formula	unit cell (measured)
B29N (tetragonal, I-tetragonal boron type)	a = 8.87 Å, c = 5.13 Å
RbMnF4(H2O) (298 K)	a = 13.93 Å, b = 6.47 Å, c = 10.63 Å
CaCO3 (aragonite, Pmcn setting)	b = 7.96 Å
Na3NbO4 (monoclinic)	b = 13.03 Å
Au5Hg8 (I-43m, Cu5Zn8 type)	a = 9.92 Å
Ba0.95Ca0.05Ti0.95Zr0.05O3 (orthorhombic perovskite, coexists with tetragonal phase, 298 K)	a = 3.99 Å, b = 5.68 Å, c = 5.67 Å
Ti3O5 (low-temperature monoclinic, 298 K)	a = 9.76 Å, b = 3.8 Å, c = 9.43 Å
Pd15P2 (R-3, rhombohedral)	a = 7.11 Å, c = 17.09 Å
ErInAu (P-62m, powder, Fe2P type)	a = 7.68 Å, c = 3.83 Å
Fe3P (tI32)	a = 9.11 Å
In1.9As0.1S3 (γ-In2S3 type, trigonal, 298 K)	a = 3.81 Å, c = 9.04 Å
CaLaBaCu3O7 (P4mm, tetragonal Y:123 type)	a = 3.87 Å, c = 11.61 Å
CsHg(NO2)3 (perovskite)	a = 5.48 Å
Tl2NiF4 (powder, tetragonal)	a = 4.05 Å, c = 14.22 Å
Ba(B(OH)4)2(H2O) (P21/b setting, unique axis c)	a = 5.96 Å, b = 15.16 Å, c = 8.54 Å
K0.5MoO3 (P4/mbm, tetragonal tungsten bronze type)	a = 12.32 Å, c = 3.86 Å